{"formula": "MnSiO3 (rhodonite, 298.15 K)", "source": "lab-measured", "standard entropy [J/(mol K)]": 102.5}
{"formula": "NaAlO2 (298 K)", "source": "lab-measured", "standard entropy [J/(mol K)]": 70.7}
{"formula": "MnBr2 (P-3m1, C6, 298.15 K)", "source": "lab-measured", "standard entropy [J/(mol K)]": 142.2}
{"formula": "Yb (α, 298 K)", "source": "lab-measured", "standard entropy [J/(mol K)]": 59.831}
{"formula": "PdS (298 K)", "source": "lab-measured", "standard entropy [J/(mol K)]": 46}
{"formula": "UO2 (uraninite)", "source": "lab-measured", "standard entropy [J/(mol K)]": 77}
{"formula": "Ag2Se (298 K)", "source": "lab-measured", "standard entropy [J/(mol K)]": 150}
{"formula": "Na (298 K)", "source": "lab-measured", "standard entropy [J/(mol K)]": 51.46}
{"formula": "HgS (298 K)", "source": "lab-measured", "standard entropy [J/(mol K)]": 81.59}
{"formula": "ZnCl2 (298 K)", "source": "lab-measured", "standard entropy [J/(mol K)]": 108.3}
{"formula": "CaBr2 (orthorhombic)", "source": "lab-measured", "standard entropy [J/(mol K)]": 134}
{"formula": "MgO (298 K)", "source": "lab-measured", "standard entropy [J/(mol K)]": 26.97}
{"formula": "BaCl2(H2O) (298.15 K)", "source": "lab-measured", "standard entropy [J/(mol K)]": 170}
{"formula": "Au2O3 (298 K)", "source": "lab-measured", "standard entropy [J/(mol K)]": 125.5}
{"formula": "Hf (P63/mmc, hcp, 298.15 K)", "source": "lab-measured", "standard entropy [J/(mol K)]": 43.56}
{"formula": "K3Fe(CN)6 (P21/c, monoclinic, 298 K)", "source": "lab-measured", "standard entropy [J/(mol K)]": 420}
{"formula": "SrCl2 (alpha, 298.15 K)", "source": "lab-measured", "standard entropy [J/(mol K)]": 114.81}
{"formula": "GaSe (hexagonal, 298 K)", "source": "lab-measured", "standard entropy [J/(mol K)]": 70.3}
{"formula": "Cu3AsS4 (298 K)", "source": "lab-measured", "standard entropy [J/(mol K)]": 278}
{"formula": "ScCl3 (rhombohedral, 298 K)", "source": "lab-measured", "standard entropy [J/(mol K)]": 121.3}
{"formula": "Ba(ClO4)2 (298.15 K)", "source": "lab-measured", "standard entropy [J/(mol K)]": 249}
{"formula": "CoSiF6(H2O)6 (R-3, high-temperature form, 298.15 K)", "source": "lab-measured", "standard entropy [J/(mol K)]": 446.6}
{"formula": "Be2SiO4 (phenakite, 298 K)", "source": "lab-measured", "standard entropy [J/(mol K)]": 64.5}
{"formula": "Cu2GeS3 (298 K)", "source": "lab-measured", "standard entropy [J/(mol K)]": 189}
{"formula": "NaI(H2O)2 (298 K)", "source": "lab-measured", "standard entropy [J/(mol K)]": 196}
{"formula": "CoSi (cubic, 298 K)", "source": "lab-measured", "standard entropy [J/(mol K)]": 42.7}
{"formula": "UO2(NO3)2(H2O)2 (298.15 K)", "source": "lab-measured", "standard entropy [J/(mol K)]": 327.5}
{"formula": "Al2SiO5 (sillimanite, 298 K)", "source": "lab-measured", "standard entropy [J/(mol K)]": 99.2}
{"formula": "CdCO3 (trigonal)", "source": "lab-measured", "standard entropy [J/(mol K)]": 97}
{"formula": "VN (298 K)", "source": "lab-measured", "standard entropy [J/(mol K)]": 37.24}
{"formula": "Ag8GeS6 (298 K)", "source": "lab-measured", "standard entropy [J/(mol K)]": 680.4}
{"formula": "TiBr4 (298 K)", "source": "lab-measured", "standard entropy [J/(mol K)]": 243.63}